strontium gallium sulfide
Bandgap: 4.4 eV

BaSn2S5
Bandgap: 2.35 eV